P (black, orthorhombic, 298 K) | measured | unit cell a = 3.32 Å, b = 10.52 Å, c = 4.39 Å
Er2O2SO4 (powder, orthorhombic) | measured | unit cell c = 12.66 Å